Nd (4s, for Nd) | measured | core-level binding energy 316 eV
Na2Se (Se 3p3/2, surface partly oxidised, for Se) | measured | core-level binding energy 158.4 eV
Tb (5p, doublet not resolved, for Tb) | measured | core-level binding energy 26 eV
In2Se3 (3d5/2, for Se) | measured | core-level binding energy 54.6 eV
CdF2 (3d5/2, for Cd) | measured | core-level binding energy 405.6 eV
LiNbO3 (Mo 3d3/2, Mo6+ dopant; 0.5 mol% Mo, 7.2 mol% Zn codoped, for Mo) | measured | core-level binding energy 236.7 eV
Dy (3d5/2, for Dy) | measured | core-level binding energy 1292.6 eV
C3N4 (powder, graphitic, 1s, sp2 nitrogen in C=N-C, for N) | measured | core-level binding energy 398.8 eV
SnSe2 (Se 3d, clean surface, for Se) | measured | core-level binding energy 53.7 eV
Pb (5s, for Pb) | measured | core-level binding energy 148 eV
Na2ZrF6 (1s, for Na) | measured | core-level binding energy 1071.3 eV
Sc (2p3/2, for Sc) | measured | core-level binding energy 399 eV
V (2p1/2, for V) | measured | core-level binding energy 519.7 eV
(NH4)2SO4 (1s, for N) | measured | core-level binding energy 401.5 eV
Eu2O3 (4d, for Eu) | measured | core-level binding energy 135.6 eV
SrO (O 1s, average of database entries, for O) | measured | core-level binding energy 530.4 eV